Task: give the experimental result for CuNdPbS3.
Answer: unit cell a = 8.2 Å, b = 8.8 Å, c = 7.92 Å